{"formula": "NiK4(P3O9)2(H2O)7 (orthorhombic, Fm2m)", "source": "experimental", "unit cell": "a = 23.03 Å, b = 11.882 Å, c = 8.732 Å"}
{"formula": "CaTiSiO5 (titanite)", "source": "experimental", "unit cell": "a = 7.057 Å, b = 8.707 Å, c = 6.555 Å"}
{"formula": "Na2ZnSi2O6 (zinc chkalovite)", "source": "experimental", "unit cell": "a = 21.503 Å, b = 7.12 Å, c = 7.4 Å"}
{"formula": "Pb2VO2(SeO3)2Cl (monoclinic)", "source": "experimental", "unit cell": "a = 8.333 Å, b = 5.317 Å, c = 10.71 Å"}
{"formula": "CaHPO4(H2O)2 (monoclinic)", "source": "experimental", "unit cell": "a = 5.812 Å, b = 15.18 Å, c = 6.239 Å"}
{"formula": "Li0.12Na0.88Ta0.05Nb0.95O3 (R3c, ceramic, rhombohedral R3c, hyper-hardened (rapidly quenched), minor phase beside Pbnm)", "source": "experimental", "unit cell": "a = 5.479 Å, c = 13.68 Å"}
{"formula": "DyOF (R-3m, rhombohedral, hexagonal axes)", "source": "experimental", "unit cell": "a = 3.819 Å, c = 19.04 Å"}
{"formula": "Cu2S (γ, hexagonal chalcocite, phase stable above 103 C)", "source": "experimental", "unit cell": "c = 6.69 Å"}
{"formula": "Bi2SiO5 (Bi2GeO5 type)", "source": "experimental", "unit cell": "a = 15.173 Å, b = 5.473 Å, c = 5.313 Å"}
{"formula": "Co2Ge (P63/mmc, NiAs type)", "source": "experimental", "unit cell": "a = 3.92 Å, c = 5 Å"}
{"formula": "CsPbBi3Se6 (α)", "source": "experimental", "unit cell": "a = 23.564 Å, b = 4.21 Å, c = 13.798 Å"}
{"formula": "Ba1.2Mn8O16 (hollandite)", "source": "experimental", "unit cell": "a = 10.052 Å, b = 2.858 Å, c = 9.763 Å"}